Laboratory data

composition	refractive index (lab-measured)
KBr (infrared window)	1.53
K2SO4 (at 589 nm, arcanite, synthetic, middle principal value)	1.4947
CaCO3 (Pnma, at 589 nm, aragonite, natural, analysed, nearly pure, least principal value)	1.5296
Ba2NaNb5O15 (Cmm2, at 532.1 nm, orthorhombic tungsten bronze, greatest principal value, 303 K)	2.3672
Mg2SiO4 (at 589 nm, forsterite, single listed value)	1.63
MgSiO3 (at 589 nm, enstatite, middle principal value)	1.653
KNO3 (nitre, visible light, greatest principal value)	1.514
Si3N4 (amorphous, film, LPCVD at 850 C, NH3/SiH4 = 8.86)	1.999
BaF2 (nominal value for infrared window)	1.45
SiO2 (amorphous, at 589 nm, lechatelierite, mean refractive index)	1.46
K4CaV10O28(H2O)12 (at 589 nm, middle principal value)	1.83
Si (diamond)	3.42
Fe3Al2(SiO4)3 (Ia-3d, almandine, natural mineral sample)	1.815
MgSO4(H2O) (C2/c, at 589 nm, kieserite, greatest principal value)	1.586
LiNbO3 (at 299792 nm, at 1 THz, along c)	4.96
BN (hexagonal, nominally at 540-590 nm, in the basal plane)	2.2
CsFe(SO4)2(H2O)12 (at 589 nm, alum, relative to air, 293 to 297 K)	1.4838
Ce (at 590 nm)	1.91
CsCl (Pm-3m, at 486 nm, CsCl type)	1.6523
RbH2AsO4 (at 656 nm, in the basal plane)	1.56
KGd(WO4)2 (wolframite type, middle principal value)	2.014
TiO2 (film)	2.3
Pr2(SO4)3(H2O)8 (C2/c, at 589 nm, greatest principal value)	1.561
Na2Ca5(SO4)6(H2O) (at 589 nm, least principal value)	1.556